| formula | hole mobility [cm²/(V s)], experimental |
|---|---|
| InP (relatively pure material, 300 K) | 150 |
| InSb (F-43m, zincblende, heavy holes, 300 K) | 750 |
| Zn3P2 (film, approximate, p-type polycrystalline film, 10 um grains, Hall) | 10 |
| GaN (F-43m, zincblende, 300 K) | 350 |
| CuY0.95Ca0.05O2 (3.3e+19 carriers per cm³, delafossite, small-polaron hopping, carrier density from thermopower model, log pO2 about -3.9, 1013 K) | 0.05 |
| InSb (film, p-type, Be-implanted to 2e18 cm-3 and annealed, 1 um layer on GaAs, Hall, 77 K) | 600 |
| ZnS (F-43m, zincblende, 300 K) | 40 |
| InP (p-type, early impure sample, Hall, 298 K) | 60 |
| In0.5Al0.5Sb (p-type, 298 K) | 80 |
| ZnO (film, 4.5e+17 carriers per cm³, p-type, N-doped, MBE-grown, approximate value, Hall) | 1 |
| GaAs (film, 2e+17 carriers per cm³, p-type, ALD grown at 630 C, worn susceptor, Hall, 298 K) | 210 |
| ZnSe (undoped, 300 K) | 28 |
| ZnO (film, 1.3e+17 carriers per cm³, p-type, Sb-doped, MBE film on Si(100), Hall, 298 K) | 28 |
| FeSi2 (Cmce, 1e+18 carriers per cm³, β, bulk sample, approximate, Hall, 300 K) | 9 |
| GaP (impurity concentration 1e18 cm-3, 300 K) | 35 |
| GaAs (bulk, approximate value, 300 K) | 400 |